Al by measurement -> thermal conductivity 247 W/(m K)
La0.67Ca0.33MnO3 (bulk, 300 K) by measurement -> thermal conductivity 2 W/(m K)
Cr (200 K) by measurement -> thermal conductivity 111 W/(m K)
Cu0.53Ni0.47 (constantan, 55/45 by weight, 300 K) by measurement -> thermal conductivity 23 W/(m K)
CaF2 (273 K) by measurement -> thermal conductivity 10.33 W/(m K)
Cu26.3Nb2Sn5.7S32 (polycrystal, colusite, ordered with interstitial Cu, lattice part, sintered at 973 K, slightly sulfur-deficient, 670 K) by measurement -> thermal conductivity 0.47 W/(m K)
SiC by measurement -> thermal conductivity 185 W/(m K)
Mg0.167Ni0.167Cu0.167Co0.167Zn0.167Sn0.167O by measurement -> thermal conductivity 1.44 W/(m K)